Laboratory data

composition & method & refractive index \\
\hline
Al (film, at 578 nm, evaporated mirror coating) & experiment & 0.89 \\
LiNbO3 (at 1064 nm, doped with 5% MgO, in the basal plane) & experiment & 2.234 \\
Ge (optical region) & experiment & 3.99 \\
CaSiO3 (P-1, at 589 nm, α, middle principal value) & experiment & 1.6307 \\